{"formula": "NiO (indirect)", "source": "experimental", "optical gap [eV]": 3.58}
{"formula": "BiOI (powder, hydrothermal powder, UV-Vis diffuse reflectance Tauc)", "source": "experimental", "optical gap [eV]": 1.68}
{"formula": "Na0.95K0.05NbO3 (powder, orthorhombic, direct allowed Tauc fit, UV-visible absorption)", "source": "experimental", "optical gap [eV]": 3.35}
{"formula": "ZnO (P63mc, film, wurtzite, direct, on glass substrate, optical transmission)", "source": "experimental", "optical gap [eV]": 3.21}
{"formula": "WO3 (film, optical transmission)", "source": "experimental", "optical gap [eV]": 2.53}
{"formula": "Mg0.16Zn0.84O (P63mc, film, wurtzite, direct, film on quartz, transmission, 298 K)", "source": "experimental", "optical gap [eV]": 3.6}
{"formula": "RuP2 (flux-grown, contains 0.85 wt% Sn, optical absorption edge, 298 K)", "source": "experimental", "optical gap [eV]": 0.8}
{"formula": "CuGaO2 (delafossite, direct absorption edge)", "source": "experimental", "optical gap [eV]": 3.6}